Measured properties

## TaN (Fm-3m, NaCl type, prepared at high pressure)
Measured results
unit cell: a = 4.38 Å

## CoO(OH) (P63/mmc, heterogenite-2H)
Measured results
unit cell: a = 2.85 Å, c = 8.8 Å

## NiAs2 (rammelsbergite, C18)
Measured results
unit cell: a = 4.78 Å, b = 5.83 Å, c = 3.54 Å

## Lu2O2S (hexagonal)
Measured results
unit cell: a = 3.69 Å, c = 6.47 Å

## Pu (δ', body-centered tetragonal, 738 K)
Measured results
unit cell: a = 3.34 Å, c = 4.44 Å

## Mn3Si (Fm-3m, BiF3 type, superstructure cell)
Measured results
unit cell: a = 5.72 Å

## Cu1.75Te (film, hexagonal βI)
Measured results
unit cell: c = 7.2 Å

## Nd1.5Gd0.5Fe16Co (R-3m, powder, Th2Zn17 type, 298 K)
Measured results
unit cell: a = 8.55 Å, c = 12.47 Å

## Cs7Ni4F15
Measured results
unit cell: a = 7.87 Å, b = 10.9 Å, c = 11.49 Å

## SnO2 (P42/mnm, cassiterite)
Measured results
unit cell: a = 4.75 Å

## CaTh(PO4)2(H2O) (P6222, brockite, natural mineral)
Measured results
unit cell: a = 6.98 Å, c = 6.42 Å

## Ca2Pb3(PO4)3Cl (P63/m, phosphohedyphane, apatite structure)
Measured results
unit cell: a = 9.86 Å, c = 7.13 Å

## NiMnGe (MnGeNi type, hexagonal)
Measured results
unit cell: a = 4.07 Å, c = 5.39 Å

## LiPd2Tl (I4/mmm, ternary variant of Al3Ti type)
Measured results
unit cell: a = 4.14 Å, c = 7.32 Å

## LaHoPbSi2S8 (trigonal)
Measured results
unit cell: a = 8.95 Å, c = 26.45 Å

## (UO2)(OH)2 (α)
Measured results
unit cell: a = 4.24 Å, b = 10.3 Å, c = 6.87 Å